Measured properties

compound, source, unit cell
"NH4BrO3 (R3m, G0_7 type)", experimental, "a = 6.2 Å, c = 8.09 Å"
"Si3N4 (hexagonal, hexagonal form with the longer c axis, 298 K)", experimental, "a = 7.748 Å, c = 5.618 Å"
"Cs (Im-3m, bcc)", experimental, a = 6.04 Å
"K1.25Al11O17.125 (P63/mmc, β-alumina, ion-exchanged)", experimental, c = 22.735 Å
CdMg (oP4), experimental, a = 5 Å
TaCl4N3, experimental, "a = 13.662 Å, b = 8.821 Å, c = 13.188 Å"
"Rb3C60 (Fm-3m, fcc, cryolite structure)", experimental, a = 14.425 Å
"Pd4Cu3Zn (bortnikovite, tetragonal)", experimental, "a = 6 Å, c = 8.5 Å"